In the laboratory, PbSr2CaCu2O7 (orthorhombic) shows a unit cell of a = 3.81 Å, b = 3.83 Å, c = 12.1 Å. According to lab measurements, Pb2O3 (monoclinic) has a unit cell of a = 7.05 Å, b = 5.62 Å. In the laboratory, SrCo0.5Sb0.5O3 ((NH4)3FeF6 type) shows a unit cell of a = 7.88 Å. According to lab measurements, KAlSi3O8 (high sanidine, 298 K) has a unit cell of a = 8.6 Å, b = 13.03 Å, c = 7.18 Å. In the laboratory, Eu1.81Ce0.19Cu0.99Fe0.01O4 (I4/mmm, polycrystal, T' (tetragonal)) shows a unit cell of a = 3.91 Å, c = 11.85 Å. According to lab measurements, PuS (Fm-3m, NaCl type) has a unit cell of a = 5.54 Å. According to lab measurements, RbH2PO4 (298 K) has a unit cell of a = 7.61 Å, c = 7.3 Å. According to lab measurements, La9.83Si4.5Al1.5O26 (P-3, ceramic, apatite, 298 K) has a unit cell of a = 9.73 Å, c = 7.24 Å. According to lab measurements, SrUF6 (P-3c1, LaF3 type) has a unit cell of a = 7.12 Å, c = 7.29 Å. According to lab measurements, PrBa2Cu3O7 (nominal O7) has a unit cell of c = 11.66 Å. According to lab measurements, Na6Pb4(SO4)6Cl2 (P63/m, apatite) has a unit cell of c = 7.11 Å. In the laboratory, K7.2Y3.6(SO4)9 (monoclinic, unique axis c) shows a unit cell of a = 13.37 Å, b = 18.12 Å, c = 13.33 Å. In the laboratory, Ca5(PO4)3(OH) (hydroxylapatite, synthesised at 600 C and 2 kbar, Ca/P 2.20 by weight) shows a unit cell of a = 9.42 Å, c = 6.88 Å. In the laboratory, CuPtBiS3 (lisiguangite, orthorhombic) shows a unit cell of a = 7.72 Å, b = 12.84 Å, c = 4.92 Å. In the laboratory, CaAl2Si2O8 (synthetic anorthite, hexagonal) shows a unit cell of a = 5.1 Å, c = 14.72 Å. In the laboratory, Al3Zr (tetragonal) shows a unit cell of a = 4.01 Å, c = 17.32 Å. According to lab measurements, CoK2P2O7 has a unit cell of a = 7.88 Å, c = 11.26 Å. According to lab measurements, BaMn2FeO(Si2O7)(OH) (ericssonite) has a unit cell of a = 20.46 Å, b = 7.03 Å, c = 5.34 Å. According to lab measurements, LuCrO3 (orthorhombic) has a unit cell of b = 5.5 Å. In the laboratory, CaMg4Al5B3Si6O27(OH)4 (uvite, tourmaline) shows a unit cell of a = 15.86 Å, c = 7.19 Å. According to lab measurements, LiCrS2 has a unit cell of a = 3.46 Å, c = 6.04 Å. In the laboratory, Y5Si3 (Mn5Si3 type) shows a unit cell of a = 8.43 Å, c = 6.35 Å. According to lab measurements, ZrSi2 (orthorhombic) has a unit cell of b = 14.75 Å. In the laboratory, Mn2Os(CN)6(H2O)8 (monoclinic) shows a unit cell of a = 9.54 Å, b = 7.63 Å, c = 12.55 Å. In the laboratory, Ti2ZrHf0.5VNb0.5Al (Pm-3m, polycrystal, B2, as-cast, arc-melted) shows a unit cell of a = 3.3 Å. According to lab measurements, CeOFeAs (P4/nmm, tetragonal, 175 K) has a unit cell of a = 4 Å, c = 8.65 Å. In the laboratory, LaAlO3 (perovskite, cubic perovskite cell) shows a unit cell of a = 3.79 Å. In the laboratory, CaAl2Si6O16(H2O)8 (tschernichite) shows a unit cell of a = 12.88 Å, c = 25.01 Å. According to lab measurements, Sc7Br12C (R3) has a unit cell of a = 13.63 Å, c = 9.2 Å. According to lab measurements, AgInS2 (orthorhombic, high-temperature polymorph) has a unit cell of a = 6.95 Å, b = 8.26 Å, c = 6.68 Å. In the laboratory, Rh2O3 (R-3c, corundum type) shows a unit cell of a = 5.11 Å, c = 13.82 Å. According to lab measurements, Cr3B4 (orthorhombic) has a unit cell of a = 2.98 Å, b = 13.02 Å, c = 2.95 Å.